{"formula": "NbO2 (rutile)", "source": "experimental", "density [g/cm³]": 5.9}
{"formula": "USi2 (approximate)", "source": "experimental", "density [g/cm³]": 8.5}
{"formula": "Sr10(SiO4)3(SO4)3F2 (hexagonal, directly measured)", "source": "experimental", "density [g/cm³]": 4}
{"formula": "BaFe2Al2(PO4)3(OH)3 (P21/m, kulanite, specific gravity)", "source": "experimental", "density [g/cm³]": 3.91}
{"formula": "ThS2 (orthorhombic)", "source": "experimental", "density [g/cm³]": 7.3}
{"formula": "Ag0.5Pb3Sb0.5Te4 (tetragonal, calculated from X-ray cell)", "source": "experimental", "density [g/cm³]": 7.834}
{"formula": "NH4B5O8(H2O)4 (orthorhombic)", "source": "experimental", "density [g/cm³]": 1.58}
{"formula": "SrCO3 (Pnma, strontianite, specific gravity of natural mineral)", "source": "experimental", "density [g/cm³]": 3.7}